Experimental results

Q: What unit cell has been measured for F2 (cubic, 50 K)?
A: a = 6.67 Å.

Q: What unit cell has been measured for Al0.9783Cu0.0217 (solid solution, 4.97 wt% Cu, 811 K)?
A: a = 4.11 Å.

Q: What unit cell has been measured for WOCl4 (I4, powder, tetragonal)?
A: a = 8.46 Å, c = 3.99 Å.

Task: give the experimental result for K3Cr2Cl9 (Cs3Cr2Cl9 type).
Answer: unit cell a = 6.88 Å, c = 17.52 Å